Reported measurements

## Ag0.82La3SnS7 (hexagonal, 453 K)
Experimental results
density: 4.976 g/cm³